[lab-measured] Li (enthalpy of atomization, 0 K): cohesive energy = 38.1 kcal/mol
[lab-measured] Bi (enthalpy of atomization): cohesive energy = 49.5 kcal/mol
[lab-measured] As (heat of formation of gaseous atoms): cohesive energy = 72 kcal/mol
[lab-measured] La (0 K): cohesive energy = 103.6 kcal/mol
[lab-measured] Gd (enthalpy of vaporization of the solid at 298 K, 298 K): cohesive energy = 95 kcal/mol
[lab-measured] Nb (sublimation enthalpy at 298 K, 298 K): cohesive energy = 178 kcal/mol
[lab-measured] Kr (Fm-3m, fcc, extrapolated to 0 K, 0 K): cohesive energy = 2.67 kcal/mol
[lab-measured] Rb (Im-3m, bcc, heat of sublimation): cohesive energy = 19.5 kcal/mol